Reported measurements

Experiment gives SiO2 (quartz, typical value, 298 K) a thermal conductivity of 8.4 W/(m K).
Experiments find that CaO (ceramic, dense, fine-grained, typical value, 373 K) has a thermal conductivity of 15 W/(m K).
Experiments find that Cu (fcc, 293 K) has a thermal conductivity of 386 W/(m K).
Experiments find that Sr0.52Ba0.48Nb2O6 (along a, 460 K) has a thermal conductivity of 2.23 W/(m K).
Experiments find that I2 (representative value, 300 K) has a thermal conductivity of 0.44 W/(m K).
Experiments find that Al2O3 (ceramic, packaging ceramic, density 3.6 g/cm3) has a thermal conductivity of 22 W/(m K).
Experiment gives SiC (ceramic, sintered, 0.5% free carbon, 298 K) a thermal conductivity of 110 W/(m K).
Experiments find that MgO (ceramic, corrected to zero porosity, 1473 K) has a thermal conductivity of 6.112 W/(m K).
Experiments find that Si3N4 (ceramic, hot-pressed with 1% MgO, typical value, 1773 K) has a thermal conductivity of 13 W/(m K).
Experiments find that Se (amorphous, 300 K) has a thermal conductivity of 0.245 W/(m K).
Experiment gives Al2O3 (sapphire, 850 K) a thermal conductivity of 13 W/(m K).
Experiments find that SiC (beta, 273 K) has a thermal conductivity of 202 W/(m K).